Experimental results

According to lab measurements, Ca(Al0.5Nb0.5)O3 (perovskite-type) has a density of 4.455 g/cm³. According to lab measurements, Pb4As2S7 (jordanite) has a density of 6.413 g/cm³. In the laboratory, K2Sb(AsO4)O2 (Pnma, calculated from unit cell) shows a density of 3.79 g/cm³. In the laboratory, Pd (293 K) shows a density of 12 g/cm³. In the laboratory, CaMnSiO4(OH) (mozartite) shows a density of 3.64 g/cm³. According to lab measurements, Cs2U4O12 (Fd-3m, γ, cubic, calculated from X-ray cell, 973 to 1273 K) has a density of 6.61 g/cm³. According to lab measurements, SrMoO3 (Pm-3m, cubic perovskite, theoretical density) has a density of 6.127 g/cm³. According to lab measurements, SiO2 (amorphous, stabilized glass, 298 K) has a density of 2.1977 g/cm³. According to lab measurements, SrAl3(PO4)(SO4)(OH)6 (R-3m, svanbergite, measured specific gravity) has a density of 3.22 g/cm³. In the laboratory, FeS2 (Pa-3, pyrite, X-ray density) shows a density of 5.01 g/cm³. In the laboratory, Ca3Fe2(SiO4)3 (Ia-3d, garnet, specific gravity calculated from unit cell) shows a density of 3.859 g/cm³. According to lab measurements, Ca (approximate, rounded value) has a density of 1.5 g/cm³. In the laboratory, DyBO3 (L-DyBO3 (vaterite-type, L-YBO3 structure)) shows a density of 6.68 g/cm³. According to lab measurements, Ni0.894Cr0.106 (nominal Ni-9.5 wt% Cr) has a density of 8.7 g/cm³. According to lab measurements, VH2 has a density of 4.55 g/cm³. In the laboratory, Ca3Cr2(SiO4)3 (uvarovite garnet) shows a density of 3.8 g/cm³. According to lab measurements, Na12Mg7(SO4)13(H2O)15 (loeweite) has a density of 2.37 g/cm³. In the laboratory, Al2O3 (fiber, 20 um diameter, 296 K) shows a density of 3.9 g/cm³. According to lab measurements, K2Co(SO4)2(H2O)6 (monoclinic) has a density of 2.218 g/cm³. According to lab measurements, Ag (polycrystal, as-cast) has a density of 10.49 g/cm³. In the laboratory, U (α, orthorhombic, 295 K) shows a density of 19.05 g/cm³. According to lab measurements, CaMgAl(PO4)2(OH)(H2O)4 (Pcca, overite) has a density of 2.53 g/cm³. In the laboratory, Ca2Fe2O5 (Pnma, srebrodolskite, calculated from X-ray cell) shows a density of 4.03 g/cm³. In the laboratory, Lu5Si3 shows a density of 8.884 g/cm³. According to lab measurements, Ca0.84Sr1.16SiO4 (Pna21, α'L) has a density of 4.082 g/cm³. In the laboratory, Pb3(CO3)2(OH)2 (hydrocerussite) shows a density of 6.84 g/cm³. In the laboratory, FeS2 (Pa-3, pyrite) shows a density of 5.02 g/cm³. According to lab measurements, HgSe (F-43m, zincblende) has a density of 8.27 g/cm³. In the laboratory, FeS2 (Pa-3, pyrite) shows a density of 5.03 g/cm³. According to lab measurements, Sr (Im-3m, β, bcc, X-ray density, 887 K) has a density of 2.55 g/cm³. According to lab measurements, FeAsS (arsenopyrite, triclinic, 298 K) has a density of 6.163 g/cm³. In the laboratory, Na0.5K0.5Cl (X-ray density from lattice constant) shows a density of 2.0538 g/cm³.